According to lab measurements, Cu (film, at 2500 nm, indicative, varies with preparation) has an extinction coefficient of 16.163.

In the laboratory, Ge (Fd-3m, at 826.6 nm, diamond) shows an extinction coefficient of 0.298.

In the laboratory, CuS2 (Pa-3, at 496 nm, pyrite type) shows an extinction coefficient of 0.8.

According to lab measurements, Pt (film, at 588 nm) has an extinction coefficient of 3.539.

In the laboratory, InAs (at 688.8 nm) shows an extinction coefficient of 0.53.

According to lab measurements, Cu (film, at 600 nm, evaporated mirror coating) has an extinction coefficient of 2.98.

According to lab measurements, Cu (at 191.6 nm) has an extinction coefficient of 1.388.

According to lab measurements, V (at 4762 nm) has an extinction coefficient of 18.2.